According to lab measurements, Na6Al32O51 (β″-alumina) has a unit cell of a = 5.59 Å.
According to lab measurements, Cd2GaSe3Br (hexagonal) has a unit cell of a = 4.19 Å, c = 6.84 Å.
In the laboratory, (SnSe)3.45VSe2 (film) shows a unit cell of c = 23.64 Å.
According to lab measurements, Ni2Si (PbCl2 type, low-temperature phase, below 1214 C) has a unit cell of a = 7.03 Å, b = 4.99 Å, c = 3.72 Å.
According to lab measurements, Cr3Se4 (powder, monoclinic, NiAs-derived) has a unit cell of a = 6.32 Å, b = 3.62 Å, c = 11.77 Å.
In the laboratory, Na2Ga2As3 (monoclinic) shows a unit cell of a = 13.18 Å, b = 6.71 Å, c = 14.46 Å.
In the laboratory, YbNi (FeB type) shows a unit cell of a = 6.94 Å, b = 4.08 Å, c = 5.39 Å.
In the laboratory, DyZn (Pm-3m, CsCl type, 298 K) shows a unit cell of a = 3.56 Å.
In the laboratory, BaTiO3 (P4mm, tetragonal) shows a unit cell of a = 3.99 Å, c = 4.04 Å.
In the laboratory, ZrZn22 (Fd-3m, fcc) shows a unit cell of a = 14.1 Å.
In the laboratory, Cu2CdSnS4 (I-42m, stannite, 300 K) shows a unit cell of a = 5.59 Å, c = 10.83 Å.
In the laboratory, Mo6S6I2 shows a unit cell of a = 9.64 Å, c = 10.44 Å.
According to lab measurements, Ca0.15Fe0.85SiO3 (clinopyroxene) has a unit cell of a = 9.78 Å, b = 9.09 Å, c = 5.26 Å.
In the laboratory, ZnO (P63mc, wurtzite, bulk reference value) shows a unit cell of a = 3.25 Å, c = 5.21 Å.
In the laboratory, SiC (R3m, 15R) shows a unit cell of a = 3.07 Å, c = 37.7 Å.
According to lab measurements, Ta44Ni30Al12C14 (Fd-3m, eta (filled Ti2Ni type)) has a unit cell of a = 11.49 Å.